Reported measurements

- (NH4)2Fe2(SO4)4 (for Fe): effective paramagnetic moment (experimental) 5.86 μB
- Ho3Al2 (for Ho): effective paramagnetic moment (experimental) 10.9 μB
- CeRuSn3 (Pm-3n, Pr3Rh4Sn13 type, Curie-Weiss fit above 100 K, for Ce): effective paramagnetic moment (experimental) 2.5 μB
- KMnBr3 (Pnma, NH4CdCl3 type, for Mn, 293 K): effective paramagnetic moment (experimental) 5.67 μB
- NiS2 (Pa-3, pyrite, for Ni): effective paramagnetic moment (experimental) 2.48 μB
- Na3CoF6 (for Co, 300 K): effective paramagnetic moment (experimental) 5.39 μB
- Tm (for Tm, 298 K): effective paramagnetic moment (experimental) 7.61 μB
- XeF6CrF4 (for Cr): effective paramagnetic moment (experimental) 2.76 μB
- Cs2CoCl4 (for Co, along principal magnetic axis 3, 83.8 K): effective paramagnetic moment (experimental) 4.29 μB
- TbFeSi3 (for Tb): effective paramagnetic moment (experimental) 9.36 μB
- Dy (P63/mmc, α, for Dy, 298 K): effective paramagnetic moment (experimental) 10.83 μB
- Er2(SO4)3 (Curie-Weiss fit 293-673 K, for Er): effective paramagnetic moment (experimental) 9.5 μB
- Tb2Co3Si5 (for Tb): effective paramagnetic moment (experimental) 9.73 μB
- Pd0.99Gd0.01 (for Gd): effective paramagnetic moment (experimental) 7 μB
- Ti0.499Zr0.499Mn0.002 (from Curie constant, fit over 10-100 K with constant term, for Mn): effective paramagnetic moment (experimental) 1.1 μB
- Co(NH4)2(SO4)2(H2O)6 (Tutton salt, average of principal values, for Co, 85 K): effective paramagnetic moment (experimental) 4.52 μB
- Mn0.0404Cu0.9596 (slow-cooled solid solution, for Mn): effective paramagnetic moment (experimental) 5.04 μB
- Os(NH3)6OsBr6 (room-temperature moment per Os atom, for Os, 298 K): effective paramagnetic moment (experimental) 1.74 μB
- Er0.9Pr0.1 (polycrystal, average per rare-earth atom): effective paramagnetic moment (experimental) 9.27 μB
- CeIrSi3 (I4mm, BaNiSn3 type, for Ce): effective paramagnetic moment (experimental) 2.48 μB
- Gd3Rh2 (polycrystal, tetragonal Y3Rh2 type, for Gd): effective paramagnetic moment (experimental) 8.35 μB
- (N2H5)2Mn(SO4)2 (powder, for Mn, 294 K): effective paramagnetic moment (experimental) 5.79 μB
- ReCl6 (from Curie-Weiss fit, for Re, 98 to 300 K): effective paramagnetic moment (experimental) 2.07 μB
- Gd2IC (for Gd): effective paramagnetic moment (experimental) 7.6 μB